Laboratory data

composition, source, saturation magnetostriction [10⁻⁶]
"Fe (bcc, along [110])", lab-measured, -10
"Y3Fe5O12 (Ia-3d, garnet, along [100], 78 K)", lab-measured, -0.7
"Y3Fe3.66Ga1.34O12 (garnet, along [111], 77 K)", lab-measured, -0.82
"Ni (relative to demagnetized state, along [100])", lab-measured, -54.4
Fe79B16Si5 (amorphous), lab-measured, 27
"Fe0.802Al0.198 (polycrystal, untextured, slowly cooled from 750 C, 298 K)", lab-measured, 23.5
"Fe0.942Si0.058 (3 wt% Si, along [111])", lab-measured, -5
"Y3Fe4.8Ga0.2O12 (along [111], 77 K)", lab-measured, -4.3
"NiFe2O4 (along [111], 298 K)", lab-measured, -24.5
"Ho3Fe5O12 (Ia-3d, garnet, along [100], 78 K)", lab-measured, -80.2
"Fe0.81Ga0.19 (polycrystal, A2, directionally grown rod, 20 mm/h, along rod axis, strong <001> texture, 74.1 MPa compressive prestress)", lab-measured, 271
"Ni93Ga7 (polycrystal, longitudinal (parallel to field), as cast, 298 K)", lab-measured, -10